Reported measurements

| compound | unit cell, measured |
|---|---|
| NaClO3 (P213) | a = 6.577 Å |
| SiO2 (stishovite, 298 K) | a = 4.18 Å, c = 2.65 Å |
| Na2Ge2S5 (orthorhombic) | b = 12.901 Å |
| BiSe (P-3m1, nevskite) | a = 4.18 Å, c = 22.8 Å |
| GeBi3Te4 (trigonal) | a = 4.362 Å, c = 31.381 Å |
| Bi2Mo2O9 (β, monoclinic cell) | a = 11.946 Å, b = 10.795 Å, c = 11.876 Å |
| DyBiTe3 (R-3m, Bi2Te2S type) | a = 4.14 Å, c = 31.02 Å |
| Sm1.5Gd0.5Fe15Co2 (R-3m, powder, Th2Zn17 type, 298 K) | a = 8.529 Å, c = 12.45 Å |
| PrGaSb2 (tetragonal) | a = 4.36 Å, c = 44.81 Å |
| CsLaS2 (R-3m, α-NaFeO2 type) | a = 4.306 Å, c = 24.08 Å |
| CaAg2H (powder, orthorhombic) | a = 5.45 Å, b = 5.19 Å, c = 9.86 Å |
| Pb(UO2)(V2O7) | a = 6.921 Å, b = 9.652 Å, c = 11.788 Å |
| TcAl6 (MnAl6 type) | a = 6.594 Å, b = 7.629 Å, c = 9.001 Å |
| RbNa2C60 (simple cubic) | a = 14.028 Å |
| GaSe (rhombohedral, hexagonal axes, 298 K) | a = 3.746 Å, c = 23.91 Å |
| La4O3(AsS3)2 (orthorhombic) | a = 19.032 Å, b = 12.051 Å, c = 5.852 Å |